Measured properties

Pt (Vinet fit, 300 K) by measurement -> pressure derivative of the bulk modulus 5.48
Au (adiabatic modulus, isothermal pressure derivative, 298 K) by measurement -> pressure derivative of the bulk modulus 6.43
C (graphite, isothermal, 298 K) by measurement -> pressure derivative of the bulk modulus 12
Fe (fcc, zero-pressure value from linear pressure fit) by measurement -> pressure derivative of the bulk modulus 2.2
Mg2SiO4 (Fd-3m, ringwoodite) by measurement -> pressure derivative of the bulk modulus 4.4
AgI (P63mc, B4 wurtzite, approximate value, 298 K) by measurement -> pressure derivative of the bulk modulus 0
TiO2 (P42/mnm, rutile, adiabatic modulus, Hill average, 298 K) by measurement -> pressure derivative of the bulk modulus 6.91
Ge by measurement -> pressure derivative of the bulk modulus 4.54
InSe (R3m, γ) by measurement -> pressure derivative of the bulk modulus 8.6
Si (4-coordinated) by measurement -> pressure derivative of the bulk modulus 4.2
NaCl (Fm-3m, rock salt, isothermal bulk modulus, 300 K) by measurement -> pressure derivative of the bulk modulus 5.9
MnS (alabandite, isothermal) by measurement -> pressure derivative of the bulk modulus 3.3
BaS (6-coordinated) by measurement -> pressure derivative of the bulk modulus 5.5
Ag0.82La3SnS7 (hexagonal) by measurement -> pressure derivative of the bulk modulus 4.02
Fe3O4 by measurement -> pressure derivative of the bulk modulus 5
Fe (bcc, derived from measured second- and third-order elastic constants) by measurement -> pressure derivative of the bulk modulus 5.3
CaF2 (194.5 K) by measurement -> pressure derivative of the bulk modulus 5.32
MgO (Birch-Murnaghan EoS fit to combined data including shock, 300 K) by measurement -> pressure derivative of the bulk modulus 4.221
SrTiO3 (Pm-3m, cubic perovskite, Birch-Murnaghan fit with B0 fixed at 174.2 GPa, 298 K) by measurement -> pressure derivative of the bulk modulus 5.3
Ba (isothermal) by measurement -> pressure derivative of the bulk modulus 2.1
AlB2 by measurement -> pressure derivative of the bulk modulus 4.8
BaF2 (Fm-3m, fluorite, isothermal, 295 K) by measurement -> pressure derivative of the bulk modulus 5.74
KF (carobbiite, isothermal) by measurement -> pressure derivative of the bulk modulus 5.4
CsF by measurement -> pressure derivative of the bulk modulus 5.5
CsBr (298 K) by measurement -> pressure derivative of the bulk modulus 5.1
EuMnO3 (Pnma, powder, orthorhombic perovskite, Birch-Murnaghan fit, 298 K) by measurement -> pressure derivative of the bulk modulus 3.7
GaN (P63mc, powder, wurtzite, Murnaghan fit with B0 = 188 GPa, considered very low) by measurement -> pressure derivative of the bulk modulus 3.2
SrTiO3 (Pm-3m, cubic perovskite) by measurement -> pressure derivative of the bulk modulus 5.74
Fe (ε, high-pressure phase, extrapolated to zero pressure, 298 K) by measurement -> pressure derivative of the bulk modulus 5.33
CdTe (4-coordinated) by measurement -> pressure derivative of the bulk modulus 6.4
Al2O3 (R-3c, corundum, isothermal, 298 K) by measurement -> pressure derivative of the bulk modulus 3.99
Mg2SiO4 (powder, forsterite) by measurement -> pressure derivative of the bulk modulus 3.98